AlAs
Band-gap energy: 2.16 eV

Al2O3 (sapphire)
Band-gap energy: 9.0 eV

CeAl2
Band-gap energy: 0 eV

AlGe2
Band-gap energy: 0 eV